Laboratory data

Researchers measured Sb2Te3 (rhombohedral) and found that its density is 6.488 g/cm³.
When Al2SiO4F2 (topaz, F end member) is measured, the density is 3.56 g/cm³.
Researchers measured CaHPO4(H2O)2 (specific gravity 60/60 F, 289 K) and found that its density is 2.306 g/cm³.
Researchers measured Cs2NaLaI6 (elpasolite, approximate value, Ce-doped) and found that its density is 4.2 g/cm³.
When WB (δ, tetragonal, theoretical density) is measured, the density is 15.74 g/cm³.
When Sr60Mg18Zn22 (amorphous) is measured, the density is 3.04 g/cm³.
Researchers measured PrB6 (cubic, theoretical density) and found that its density is 4.84 g/cm³.
When CaAl3(PO4)(SO4)(OH)6 (R-3m, woodhouseite, calculated from X-ray cell) is measured, the density is 3.001 g/cm³.
Researchers measured Ba(UO2)6O4(OH)6(H2O)8 (billietite) and found that its density is 5.28 g/cm³.
When Na11Hg52 (Na11Hg52 type, X-ray density from lattice parameters) is measured, the density is 12.04 g/cm³.
When (BiO)2MoO4 (koechlinite, calculated from X-ray cell) is measured, the density is 8.29 g/cm³.
Researchers measured Zn3As2 (298 K) and found that its density is 5.528 g/cm³.
When Co2S3 (given as specific gravity) is measured, the density is 4.8 g/cm³.
Researchers measured Ca7.8Na2.9K0.2Mg0.1Si77.6Al18.3Fe0.1O192(H2O)70 (Imma, boggsite) and found that its density is 1.998 g/cm³.
When Hf2InC (P63/mmc, theoretical density from lattice parameters) is measured, the density is 11.57 g/cm³.
When Bi2Te3 (R-3m, trigonal) is measured, the density is 7.86 g/cm³.